Measured properties

Experiment gives KBr (Fm-3m, rock salt) a Schottky defect formation energy of 2.33 eV.